lithium chloride (LiCl)
Band gap: 9.4 eV

CuTe2Cl
Band gap: 1.2 eV